Reported measurements

formula	standard entropy (experimental) [J/(mol K)]
K2Cr2O7 (P-1, α, 298.15 K)	291.2
SeO2 (298 K)	67
Na2Mo2O7 (298 K)	250.6
Ag2ZnGeS4 (from equilibrium with GeS, GeS2 and ZnS, extrapolated from about 500 K, 298.15 K)	336.3
GeO (298 K)	50.2
FeBr2 (P-3m1, C6, 298.15 K)	140.7
HgS (α, trigonal)	82
KAlSi2O6 (leucite, 298 K)	184
Ag2MoO4	226
Ba(OH)2 (298 K)	101
LiNbO3 (hexagonal, 298 K)	85.4
H3PO4 (298 K)	110